Experimental results

formula, source, bond length [Å]
"CsH3(SeO3)2 (phase I, shortest Cs-O contact, Cs-O(5), for Cs-O, 298 K)", experimental, 3.12
"KMnF4 (long equatorial bond, first Mn site, for Mn-F, 19.1 K)", experimental, 2.102
"KCu2(H3O2)(SO4)2 (C2/m, shortest of three distances, for Cu-O)", experimental, 1.975
"(As2O)(SO4)2 (bridging oxygen, for S-O)", experimental, 1.53
"KAu(CN)2 (R-3, for K-N)", experimental, 2.7
"ScPO4 (I41/amd, zircon, shorter of two R-O distances, for Sc-O)", experimental, 2.15
"K2ReOCl5 (halogen cis to O, for Re-Cl)", experimental, 2.39
"KH3(SeO3)2 (Pbcn, longest of three Se-O bonds, for Se-O)", experimental, 1.73
"La2S3 (I-43d, Th3P4 type, for La-S)", experimental, 3.014
"BN (ZnS type, for B-N)", experimental, 1.565
"VSb (P63/mmc, NiAs type, for V-Sb)", experimental, 2.815
"H2SeO3 (longest of three Se-O bonds, for Se-O)", experimental, 1.76
"Pt2(NH3)4(OH)2(NO3)2 (P-1, for Pt-O)", experimental, 2.03
"LiZn2Mo3O8 (Mo1-O1 bond, for Mo-O)", experimental, 2.063
"Cu(NH3)6I2 (tetragonal, four short bonds of elongated octahedron, for Cu-N)", experimental, 2.1
"VCl3 (R-3, BiI3 type, for V-Cl)", experimental, 2.45
GaP (for Ga-P), experimental, 2.35
"IRh4Sb12 (Im-3, filled skutterudite, for Rh-Sb)", experimental, 2.63
"Mg3N2 (Ia-3, Tl2O3 type, for Mg-N)", experimental, 2.12
"RuSe2 (Pa-3, pyrite, for Se-Se)", experimental, 2.4532
"PdAs2 (pyrite type, for Pd-As, 298 K)", experimental, 2.498
"Bi2Mo3O12 (powder, ordered defect scheelite, Mo(2)-O(6) bond, for Mo-O)", experimental, 1.85
"Cd0.74Zn1.76Fe(P2O7)2 (C2221, mean of six, Zn4 site, for Zn-O)", experimental, 2.181
"Li2S (Fm-3m, anti-fluorite, for Li-S)", experimental, 2.47